Measured properties

formula	superconducting temperature (measured) [K]
Bi2Sr2CaCu2O8 (optimally doped, oxygen content 8-delta)	95
Tc0.6Mo0.4 (Pm-3n, A15)	13.2
RuSr2EuCu2O8 (P4/mbm, oxygen-deficient)	36
Mo21Re21Ru27Pd13Pt18C25 (fcc)	1.87
LuBa2Cu3O7 (film, double-sided film on LaAlO3)	86.5
Nb0.5Ti0.5N (film, approximate value, 10 to 20 nm thick film on sapphire)	10
HgBa2CuO4 (maximum value)	94
La1.85Sr0.15CuO4 (ceramic, midpoint)	39.3
SrPd1.8Ni0.2Ge2 (I4/mmm, polycrystal, ThCr2Si2 type, nominal Ni fraction x about 0.1)	3.2
YBa2Cu3O7 (film, 1500 nm film, slightly oxygen deficient)	89.7
Ag0.24In0.22Pb0.27Bi0.26Te1.02 (Fm-3m, NaCl type)	2.7
NbC0.3N0.7 (Fm-3m, B1 (NaCl), approximate value)	18
LaSi2H0.03 (ThSi2 type)	3
Tl0.5Pb0.5Sr2Ca2Cu3O9 (Tl-1223, highest in the system)	130
YMo6S8	2.1
La1.75Sr0.25CuO4 (ceramic, K2NiF4 type, resistive midpoint, oxygen content not fixed)	31.2